Reported measurements

Q: What defect level above the valence band has been measured for Ge (electron-irradiated, p-type after irradiation, level depends on charge state, for divacancy)?
A: 0.16 eV.

Task: give the experimental result for InP (acceptor, for Hg).
Answer: defect level above the valence band 0.098 eV

Task: give the experimental result for GaP (donor, substitutional, for V).
Answer: defect level above the valence band 0.2 eV

Q: What defect level above the valence band has been measured for Si (double acceptor, optical threshold, for Zn, 80 K)?
A: 0.58 eV.

Task: give the experimental result for Si (for Al-vacancy pair).
Answer: defect level above the valence band 0.48 eV

Task: give the experimental result for CaO (acceptor, hole release energy, for Ca vacancy).
Answer: defect level above the valence band 1.1 eV

Q: What defect level above the valence band has been measured for SiC (R3m, 15R, acceptor, one of inequivalent lattice sites, for Ga)?
A: 0.282 eV.

Task: give the experimental result for SiC (F-43m, 3C, acceptor, for B).
Answer: defect level above the valence band 0.7 eV

Q: What defect level above the valence band has been measured for Ge (acceptor, for Zn)?
A: 0.0827 eV.

Q: What defect level above the valence band has been measured for Ge (Fd-3m, diamond, shallow acceptor, for Tl)?
A: 0.013 eV.

Q: What defect level above the valence band has been measured for GaAs (acceptor, germanium complex, for Ge complex)?
A: 0.07 eV.

Task: give the experimental result for Ge (Fd-3m, diamond, shallow acceptor, for Al).
Answer: defect level above the valence band 0.011 eV